Measured properties

CoPt (ordered face-centred tetragonal, approximate value) was studied experimentally, and its Curie temperature equals 500 °C.
Co0.04Fe1.96O3 was studied experimentally, and its Curie temperature equals 525 °C.
As measured, Co0.84Cr0.16 (bulk alloy) is found to have a Curie temperature of 355 °C.
As measured, Fe2O3 (γ, spinel) is found to have a Curie temperature of 680 °C.
Mn0.477Zn0.497Fe2.026O4 (ceramic, spinel, from 51 Fe2O3, 24 MnO, 25 ZnO mole-%) was studied experimentally, and its Curie temperature equals 93 °C.
As measured, Fe2.9Ti0.1O4 is found to have a Curie temperature of 520 °C.
CrO2 was studied experimentally, and its Curie temperature equals 121 °C.
CrO2 (powder) was studied experimentally, and its Curie temperature equals 125 °C.
As measured, Fe2O3 (powder, γ) is found to have a Curie temperature of 585 °C.
Fe2O3 (γ, maghemite) was studied experimentally, and its Curie temperature equals 675 °C.
As measured, CrTe is found to have a Curie temperature of 61 °C.
As measured, Co0.94W0.06 (cobalt solid solution) is found to have a Curie temperature of 865 °C.
MnGa (film, η) was studied experimentally, and its Curie temperature equals 290 °C.
Mg1.5FeTi0.5O4 (Fd-3m, polycrystal, spinel, slowly cooled from 1200 C) was studied experimentally, and its Curie temperature equals -70 °C.
SmFe11TiN (N content 1-δ, nearly full occupancy) was studied experimentally, and its Curie temperature equals 496 °C.
As measured, Co21Ge2B6 (Fm-3m, tau (Cr23C6 type)) is found to have a Curie temperature of 238 °C.